SiO2 (amorphous, before irradiation) by measurement -> density 2210 kg/m³
CeO2 (296 K) by measurement -> density 7132 kg/m³
H2 (solid, para-hydrogen, 10 K) by measurement -> density 88.136 kg/m³
SnTe (Fm-3m, rock salt, 300 K) by measurement -> density 6410 kg/m³